Experimental results

composition & method & density [g/cm³] \\
\hline
BaSO4 (barite, printed as specific gravity) & experiment & 4.5 \\
ZnCO3 (R-3c, smithsonite) & experiment & 4.4 \\
PbCO3 (cerussite, approximate value) & experiment & 6.5 \\
Na2(UO2)2V2O8(H2O)6 (strelkinite, calculated from X-ray cell) & experiment & 4.22 \\
FeTiO3 & experiment & 4.74 \\
Sr(IO3)2 (288 K) & experiment & 5.045 \\
Zn2(AsO4)(OH)(H2O) (legrandite) & experiment & 3.97 \\
HgS (cinnabar (α, hexagonal)) & experiment & 8.2 \\